compound & method & melting point [K] \\
\hline
CoAs3 & experiment & 1230 \\
Ho & experiment & 1740 \\
AgBr & experiment & 703 \\
Ga (A11) & experiment & 303 \\
Au & experiment & 1341 \\
CrSi2 (two alternative values given) & experiment & 1823 \\
ZnS & experiment & 1925 \\
HfC & experiment & 4220 \\
Mo (bcc) & experiment & 2890 \\
TeF6 & experiment & 235.6 \\
Na3AlF6 (Fm-3m, β (cubic cryolite)) & experiment & 1285 \\
Al2(SO4)3(H2O)18 (incongruent) & experiment & 361 \\